Experimental results

| compound | magnetic order, lab-measured |
|---|---|
| TmTe (Fm-3m, NaCl structure) | antiferromagnetic |
| Er (at low temperatures) | ferromagnetic |
| RbMnF4(H2O) (linear chain, canted with weak ferromagnetic moment) | antiferromagnetic |
| Ca14MnBi11 (Ca14AlSb11 type) | ferromagnetic |
| (CuCl)LaTa2O7 (collinear, propagation vector (1/2 0 1/2)) | antiferromagnetic |
| SmCrO3 | antiferromagnetic |
| UCu3Mn2Al7 (polycrystal) | ferrimagnetic |
| BaFe2As2 (stripe order, orthorhombic low-temperature phase) | antiferromagnetic |
| NdFe12B6 (R-3m, SrNi12B6 type) | ferromagnetic |
| HoMo6S8 (R-3, Chevrel phase, rhombohedral) | ferromagnetic |
| SrRuO3 (Pnma, orthorhombic perovskite) | ferromagnetic |
| FeO (type II fcc order) | antiferromagnetic |